Experimental results

According to lab measurements, Sr (atomisation enthalpy at 298 K from standard-state element, 298 K) has a cohesive energy of 164 kJ/mol.
According to lab measurements, Yb (heat of sublimation) has a cohesive energy of 144.1 kJ/mol.
In the laboratory, P (standard enthalpy of atomization at 298 K, 298 K) shows a cohesive energy of 314.6 kJ/mol.
According to lab measurements, Ar (solid) has a cohesive energy of 7.74 kJ/mol.